Values from experiment

Researchers measured Ti (commercially pure grade 1, 298 K) and found that its heat capacity is 24.9 J/(mol K).